| composition | thermal conductivity [W/(m K)], measured |
|---|---|
| ZrN0.92 (100 K) | 25.6 |
| SiC (CVD) | 214 |
| Cd (173 K) | 100 |
| Cr3C2 (orthorhombic) | 19.2 |